Experimental results

Researchers measured KMgCl3(H2O)6 (carnallite, specific gravity of mineral) and found that its density is 1.6 g/cm³.
Researchers measured Zn (printed as specific gravity) and found that its density is 7.1 g/cm³.